Laboratory data

As measured, CdTe (cubic, 298 K) is found to have a zone-centre LO phonon of 169 cm⁻¹.
As measured, In0.3Ga0.7As (film, InAs-like mode, carbon-doped p-type, relaxed layer on GaAs, 298 K) is found to have a zone-centre LO phonon of 232 cm⁻¹.
As measured, ZnS0.072Se0.928 (lower of two LO modes) is found to have a zone-centre LO phonon of 250 cm⁻¹.
As measured, RbF (Fm-3m, NaCl type) is found to have a zone-centre LO phonon of 286 cm⁻¹.
RbF (Fm-3m, rock salt) was studied experimentally, and its zone-centre LO phonon equals 289 cm⁻¹.
AgBr (at 5 K or lower, 5 K) was studied experimentally, and its zone-centre LO phonon equals 140 cm⁻¹.
GaN (P63mc, film, wurtzite, A1, film on Si(111) under slight tensile stress) was studied experimentally, and its zone-centre LO phonon equals 734 cm⁻¹.
CuBr (F-43m, zincblende) was studied experimentally, and its zone-centre LO phonon equals 151 cm⁻¹.
SiC (F-43m, 3C, bulk value) was studied experimentally, and its zone-centre LO phonon equals 972 cm⁻¹.
As measured, PbS (298 K) is found to have a zone-centre LO phonon of 212 cm⁻¹.
AlP (cubic) was studied experimentally, and its zone-centre LO phonon equals 501 cm⁻¹.
ZnS (P63mc, wurtzite, E1) was studied experimentally, and its zone-centre LO phonon equals 352 cm⁻¹.